Reported measurements

Task: give the experimental result for CdGaF5(H2O)7 (at 589 nm).
Answer: refractive index 1.45

Task: give the experimental result for Cr2O3 (powder, at 671 nm, fine crystalline aggregate).
Answer: refractive index 2.5